Ti (film, at 555 nm, 298 K) | measured | reflectance 55 %
HgS (P3121, cinnabar, visible) | measured | reflectance 25 %
Cu3Se2 (at 546 nm, umangite, in the basal plane) | measured | reflectance 12 %
Pb9Sb8S21 (C2/c, at 400 nm, R2 polarisation) | measured | reflectance 48 %
La (at 404.6 nm) | measured | reflectance 51 %
Sn (I41/amd, at 580 nm, tetragonal, R1, higher of two polarisations) | measured | reflectance 88 %
MgFe2O4 (at 470 nm, magnesioferrite, natural mineral, may contain Fe2+, Mn, Al, Ti) | measured | reflectance 19 %
Cu9S5 (at 470 nm, digenite) | measured | reflectance 27 %
Ag3Sb (at 660 nm, dyscrasite, natural mineral, polished section) | measured | reflectance 64 %
Ni3S2 (R32, at 700 nm, heazlewoodite, polished section, natural mineral) | measured | reflectance 61 %
Zn (at 630 nm, in the basal plane) | measured | reflectance 80 %
AgPb4Sb4S10 (at 580 nm, zoubekite, R1, anisotropic section) | measured | reflectance 37 %